Measured properties

[lab-measured] Ru (bulk material): density = 12.304 g/cm³
[lab-measured] AgSbS2 (Cc, miargyrite, directly measured): density = 5.25 g/cm³
[lab-measured] In2Se3 (orthorhombic): density = 5.67 g/cm³
[lab-measured] BN (P63mc, w-BN (wurtzite)): density = 3.454 g/cm³
[lab-measured] Ba3MgTa2O9 (P-3m1, 1:2 ordered hexagonal perovskite, theoretical density from lattice parameters): density = 7.636 g/cm³
[lab-measured] Br (orthorhombic, 123 K): density = 4.05 g/cm³
[lab-measured] InCl (red, 298 K): density = 4.18 g/cm³
[lab-measured] FeO(OH) (Pnma, goethite (α), 298 K): density = 4.268 g/cm³